Experiment gives Sm (α-rhombohedral, hexagonal sites order) a Néel temperature of 106 K.
Experiment gives SmMnO3 (upper transition N1) a Néel temperature of 60 K.
Experiment gives NdS a Néel temperature of 8.5 K.
Experiments find that CoF2 (tetragonal) has a Néel temperature of 38 K.